Reported measurements

By experiment, one obtains for Bi4(SiO4)3 (I-43d, eulytite) a density of 6750 kg/m³.

By experiment, one obtains for Sc (polycrystal, 1200 K) a density of 2910 kg/m³.

Measurements on Nb (100 K) yield a density of 8600 kg/m³.

By experiment, one obtains for PbMg0.1933Nb0.3867Ti0.42O3 a density of 8010 kg/m³.

Measurements on P2O5 (layer form) yield a density of 2720 kg/m³.

By experiment, one obtains for Gd2(WO4)3 (C2/c) a density of 7470 kg/m³.

Measurements on W0.951Re0.049 yield a density of 19400 kg/m³.

Measurements on Cs (bcc) yield a density of 1890 kg/m³.

By experiment, one obtains for Cu0.53Ni0.47 (constantan, 55/45 by weight, 300 K) a density of 8920 kg/m³.

By experiment, one obtains for LaH3 a density of 5350 kg/m³.

Measurements on Ti (>99% pure) yield a density of 4510 kg/m³.

Measurements on H2O (ice, 223.15 K) yield a density of 924 kg/m³.

By experiment, one obtains for Yb2Ti2O7 (Fd-3m) a density of 7310 kg/m³.

Measurements on ZrO2 (Fm-3m, cubic, calculated from the unit cell) yield a density of 6090 kg/m³.

By experiment, one obtains for ZrSi2 (Cmcm, C49, ZrSi2 type) a density of 4880 kg/m³.

Measurements on Ni (99.94% purity, 293 K) yield a density of 8800 kg/m³.

By experiment, one obtains for Pb (250 K) a density of 11400 kg/m³.

By experiment, one obtains for NaFe3Al6(OH)4B3O9(Si6O18) (R3m, schorl) a density of 3270 kg/m³.

Measurements on Ca2SiO4 (β) yield a density of 3330 kg/m³.

By experiment, one obtains for Zn (approximate, cast) a density of 7140 kg/m³.

By experiment, one obtains for NbB (Cmcm, δ, CrB type) a density of 7570 kg/m³.

Measurements on Be (99.5% pure, 273.15 K) yield a density of 1850 kg/m³.

Measurements on Dy (hexagonal) yield a density of 8530 kg/m³.

Measurements on Bi (150 K) yield a density of 9850 kg/m³.

Measurements on Ba (bcc) yield a density of 3590 kg/m³.

Measurements on BeAl2O4 (Pnma, chrysoberyl, olivine type) yield a density of 3700 kg/m³.

By experiment, one obtains for PbSiO3 (P2/c, alamosite) a density of 6490 kg/m³.

By experiment, one obtains for Mg2Al4Si5O18 (α-cordierite) a density of 2530 kg/m³.

By experiment, one obtains for Al (typical approximate value) a density of 2700 kg/m³.

By experiment, one obtains for Pt (298 K) a density of 21500 kg/m³.

By experiment, one obtains for W (273 K) a density of 19400 kg/m³.

Measurements on Ti39.5Zr39.5Ni21 (icosahedral quasicrystal) yield a density of 6210 kg/m³.